{"formula": "BaO (Fm-3m, rock salt)", "source": "lab-measured", "unit cell": "a = 5.52 Å"}
{"formula": "CeAu0.25Ga3.75 (I4/mmm, BaAl4 type)", "source": "lab-measured", "unit cell": "a = 4.36 Å, c = 10.13 Å"}
{"formula": "KZnF3 (perovskite, pseudocubic one-formula cell)", "source": "lab-measured", "unit cell": "a = 4.05 Å"}
{"formula": "TiS3 (ZrSe3 type, possibly slightly S-deficient, 298 K)", "source": "lab-measured", "unit cell": "a = 4.96 Å, b = 3.4 Å, c = 8.78 Å"}
{"formula": "Fe6(PO4)(OH)11(H2O) (gladiusite)", "source": "lab-measured", "unit cell": "a = 16.95 Å, b = 11.65 Å, c = 6.27 Å"}
{"formula": "La0.7Ca0.15Sr0.15Mn0.95Ga0.05O3 (R-3c, polycrystal, rhombohedral perovskite, 298 K)", "source": "lab-measured", "unit cell": "a = 5.5 Å"}
{"formula": "K1.67Na0.33B4O5(OH)4(H2O)3 (hexagonal)", "source": "lab-measured", "unit cell": "a = 11.28 Å, c = 15.81 Å"}
{"formula": "AuMg (cP2)", "source": "lab-measured", "unit cell": "a = 3.27 Å"}